According to lab measurements, FeCl2 (298 K) has a heat capacity of 76 J/(mol K). According to lab measurements, Ga (298 K) has a heat capacity of 26 J/(mol K).